Experimental results

Sr0.5Ba0.5Nb2O6 (at 1064.2 nm, tetragonal, d15) was studied experimentally, and its second-harmonic coefficient equals 6.8 pm/V.
K3Li2Nb5O15 (d33) was studied experimentally, and its second-harmonic coefficient equals 13 pm/V.
LiNbO3 (at 1064 nm, d22, congruent (Li/Nb = 0.946)) was studied experimentally, and its second-harmonic coefficient equals 2.1 pm/V.
GaAs (F-43m, zincblende, d14) was studied experimentally, and its second-harmonic coefficient equals 94 pm/V.
ZnS (d36) was studied experimentally, and its second-harmonic coefficient equals 13 pm/V.
KTiOAsO4 (d33) was studied experimentally, and its second-harmonic coefficient equals 16.2 pm/V.
As measured, Ag3AsS3 (at 10600 nm, d31, absolute value, relative to d22) is found to have a second-harmonic coefficient of 10.4 pm/V.
LiIO3 (at 1060 nm, d15) was studied experimentally, and its second-harmonic coefficient equals 5.53 pm/V.
As measured, BaTiO3 (at 1064.2 nm, d15, point group 4mm) is found to have a second-harmonic coefficient of 17 pm/V.
As measured, PbTiO3 (at 1064 nm, d31) is found to have a second-harmonic coefficient of 37.6 pm/V.
CdSe (at 10600 nm, hexagonal, 6mm, d33) was studied experimentally, and its second-harmonic coefficient equals 36 pm/V.
LiNbO3 (d31, near to mid infrared) was studied experimentally, and its second-harmonic coefficient equals 4.3 pm/V.